## NaBr (cubic, 300 K)
Experimental results
elastic constant C11: 39.7 GPa

## Mo0.93Re0.07 (Im-3m, bcc, 300 K)
Experimental results
elastic constant C11: 466.5 GPa

## SiO2 (quartz, 293 K)
Experimental results
elastic constant C11: 85.1 GPa

## Cu0.9547Zn0.0453
Experimental results
elastic constant C11: 163.4 GPa

## Co79Al10W11 (Pm-3m, L12, 5 K)
Experimental results
elastic constant C11: 271 GPa

## Sm3Ga5O12 (Ia-3d, garnet)
Experimental results
elastic constant C11: 280.76 GPa

## CaO (600 K)
Experimental results
elastic constant C11: 205.9 GPa

## Ti0.596Nb0.404 (bcc, annealed 65 h at 1700 C)
Experimental results
elastic constant C11: 156.5 GPa

## Dy (P63/mmc, hcp)
Experimental results
elastic constant C11: 74 GPa

## AlSb
Experimental results
elastic constant C11: 88 GPa

## Ge (Fd-3m, diamond, 77 K)
Experimental results
elastic constant C11: 131.1 GPa

## ZnSe (300 K)
Experimental results
elastic constant C11: 89.5 GPa

## ZnSe (cubic)
Experimental results
elastic constant C11: 85.7 GPa

## BaF2 (Fm-3m, C1, 300 K)
Experimental results
elastic constant C11: 92 GPa

## DyVO4 (I41/amd, tetragonal I4_1/amd, 298 K)
Experimental results
elastic constant C11: 242 GPa

## CsBr (Pm-3m, cesium chloride)
Experimental results
elastic constant C11: 31 GPa